formula, source, refractive index
"CaZrSi2O7 (C2, at 589 nm, gittinsite, greatest principal value)", measured, 1.7
"Pt(NH3)2ClNO2 (at 589 nm, trans isomer, middle principal value)", measured, 1.8
"NaH2AsO4(H2O)2 (at 589 nm, orthorhombic, least principal value)", measured, 1.5
"Na2H2P2O6(H2O)6 (at 535 nm, greatest principal value)", measured, 1.5